Experimental results

| formula | bulk modulus [GPa], measured |
|---|---|
| CsAl(SO4)2(H2O)12 (cubic, adiabatic, from single-crystal constants, 298 K) | 20.64 |
| Na2SO4 (thenardite, adiabatic, 298 K) | 43.4 |
| Cr2SiO4 (Fddd, thenardite structure) | 94.7 |
| Ba (Im-3m, bcc) | 9.6 |
| KCl (8-coordinate, high-pressure phase) | 28.7 |
| NaCl (Fm-3m, rock salt, adiabatic, from single-crystal elastic constants, 298 K) | 25.33 |
| MnS2 (Pa-3, pyrite) | 76 |
| Mg0.77Fe6.23Si8O22(OH)2 (C2/m, cummingtonite-grunerite) | 60 |
| NaCl (Fm-3m, rock salt, isothermal, 297 K) | 23.49 |
| KF (Fm-3m, NaCl structure) | 30.22 |
| Mg2SiO4 (Fd-3m, ringwoodite, isothermal, converted from adiabatic) | 183 |
| CaMoO4 | 83 |